Values from experiment

By experiment, one obtains for Ca0.94Y0.06F2.06 (maximum versus composition, x about 0.06, for F) an activation energy of ionic conduction of 1.15 eV.